{"formula": "Pr2O3 (effective work function at T, 1850 K)", "source": "measured", "work function [eV]": 3.1}
{"formula": "Cu ((111) face, fcc)", "source": "measured", "work function [eV]": 5.15}
{"formula": "HoB12 (compact sample, effective value at 1900 K, 1900 K)", "source": "measured", "work function [eV]": 4.43}
{"formula": "Rh", "source": "measured", "work function [eV]": 4.65}
{"formula": "Ti", "source": "measured", "work function [eV]": 4.17}
{"formula": "TiB2 (Richardson constant 35 A/cm2/K2)", "source": "measured", "work function [eV]": 3.95}
{"formula": "Pd (polycrystal, Richardson plot value, fitted with A)", "source": "measured", "work function [eV]": 4.9}
{"formula": "C (graphite, clean surface)", "source": "measured", "work function [eV]": 4.55}
{"formula": "VB2 (thermionic constant term)", "source": "measured", "work function [eV]": 3.95}
{"formula": "Al (approximate value)", "source": "measured", "work function [eV]": 4.1}
{"formula": "W ((111) face, clean surface)", "source": "measured", "work function [eV]": 4.4}
{"formula": "Na (approximate)", "source": "measured", "work function [eV]": 2.8}